compound & method & Pockels coefficient [pm/V] \\
\hline
CdTe (at 10600 nm, r41, unclamped, magnitude only) & experiment & 6.8 \\